Reported measurements

## Al0.9448Mg0.0552 (300 K)
Experimental results
resistivity: 5.36 μΩ cm

## Dy (273 K)
Experimental results
resistivity: 93 μΩ cm

## Ca (solid at melting point, 1113 K)
Experimental results
resistivity: 14.5 μΩ cm

## Zn (273 K)
Experimental results
resistivity: 5.74 μΩ cm

## Al (conductivity, pure material, 273 K)
Experimental results
resistivity: 2.44 μΩ cm

## Al (film, evaporated thin film)
Experimental results
resistivity: 3 μΩ cm

## Hf2InC (300 K)
Experimental results
resistivity: 55 μΩ cm

## Nb (293 K)
Experimental results
resistivity: 13.27 μΩ cm